Laboratory data

Ag | experimental | cohesive energy 3 eV per atom
InSb (atomisation enthalpy) | experimental | cohesive energy 2.8 eV per atom